Measured properties

- C (graphite, in the basal plane): thermal conductivity (measured) 1800 W/(m K)
- Yb (293 K): thermal conductivity (measured) 35 W/(m K)